{"formula": "EuS (298 K)", "source": "measured", "bulk modulus [GPa]": 61}
{"formula": "CO2 (Pa-3, low-temperature limit)", "source": "measured", "bulk modulus [GPa]": 7.58}
{"formula": "BeO", "source": "measured", "bulk modulus [GPa]": 236}
{"formula": "SiO2 (amorphous, vitreous silica)", "source": "measured", "bulk modulus [GPa]": 33}
{"formula": "Cu (Hill average from measured single-crystal constants, 298 K)", "source": "measured", "bulk modulus [GPa]": 138.3}
{"formula": "Na (115 K)", "source": "measured", "bulk modulus [GPa]": 7.1}
{"formula": "Zr (polycrystal, crystal bar)", "source": "measured", "bulk modulus [GPa]": 91}
{"formula": "Dy", "source": "measured", "bulk modulus [GPa]": 40.5}
{"formula": "Cd", "source": "measured", "bulk modulus [GPa]": 55.6}
{"formula": "Sr(N3)2", "source": "measured", "bulk modulus [GPa]": 26}
{"formula": "Hf3N4", "source": "measured", "bulk modulus [GPa]": 227}
{"formula": "TiN (Fm-3m, rock-salt)", "source": "measured", "bulk modulus [GPa]": 318}
{"formula": "Na", "source": "measured", "bulk modulus [GPa]": 7}
{"formula": "KCl (Pm-3m, B2, high-pressure phase, extrapolated to zero pressure)", "source": "measured", "bulk modulus [GPa]": 28.7}
{"formula": "NdB6 (200 K)", "source": "measured", "bulk modulus [GPa]": 205}
{"formula": "Re (polycrystal, 298 K)", "source": "measured", "bulk modulus [GPa]": 334}
{"formula": "Fe2SiO4 (Fd-3m, spinel)", "source": "measured", "bulk modulus [GPa]": 189}
{"formula": "H2O (ice I, isothermal)", "source": "measured", "bulk modulus [GPa]": 9.2}
{"formula": "Mg0.8Fe0.2SiO3 (Pbca, orthorhombic pyroxene, adiabatic, 298 K)", "source": "measured", "bulk modulus [GPa]": 109.4}
{"formula": "Mg2SiO4 (Imma, wadsleyite (β))", "source": "measured", "bulk modulus [GPa]": 172.6}
{"formula": "PON (cristobalite-type, nonhydrostatic compression, Birch-Murnaghan fit spanning a subtle transition at 12-20 GPa, 298 K)", "source": "measured", "bulk modulus [GPa]": 83}
{"formula": "Os (P63/mmc, hcp, isothermal, Birch-Murnaghan fit, non-hydrostatic compression, 298 K)", "source": "measured", "bulk modulus [GPa]": 395}
{"formula": "Fe3Al2Si3O12 (almandine, 298 K)", "source": "measured", "bulk modulus [GPa]": 190}
{"formula": "Ti (P63/mmc, α (hcp), 293 K)", "source": "measured", "bulk modulus [GPa]": 108.4}
{"formula": "PbSe", "source": "measured", "bulk modulus [GPa]": 48.5}
{"formula": "AlH3 (298 K)", "source": "measured", "bulk modulus [GPa]": 47.9}
{"formula": "Zr (zero-temperature value, 0 K)", "source": "measured", "bulk modulus [GPa]": 97.2}
{"formula": "KCl0.205Br0.795 (adiabatic, 673 K)", "source": "measured", "bulk modulus [GPa]": 13.08}
{"formula": "Ca3Al2(SiO4)3 (grossular garnet, adiabatic, 300 K)", "source": "measured", "bulk modulus [GPa]": 167.8}
{"formula": "LiI (Fm-3m, rocksalt, 293 K)", "source": "measured", "bulk modulus [GPa]": 17.1}
{"formula": "Mg2SiO4 (ringwoodite, isothermal, 298 K)", "source": "measured", "bulk modulus [GPa]": 184}
{"formula": "MgSiO3 (orthopyroxene, adiabatic)", "source": "measured", "bulk modulus [GPa]": 104}